Experimental results

Q: What density has been measured for As4S4 (α, 298 K)?
A: 3.5 g/cm³.

Q: What density has been measured for YOF (R-3m, powder, rhombohedral, X-ray density)?
A: 5.23 g/cm³.

Task: give the experimental result for K2CrO4 (orthorhombic, 298 K).
Answer: density 2.73 g/cm³

Q: What density has been measured for UO2 (face-centred cubic)?
A: 10.96 g/cm³.

Task: give the experimental result for MnAl2O4 (Fd-3m, galaxite, natural mineral).
Answer: density 4.04 g/cm³

Task: give the experimental result for AuCN (hexagonal).
Answer: density 7.14 g/cm³

Task: give the experimental result for Ag4P2O7 (293 K).
Answer: density 5.31 g/cm³

Task: give the experimental result for FeSi2 (β, orthorhombic).
Answer: density 4.93 g/cm³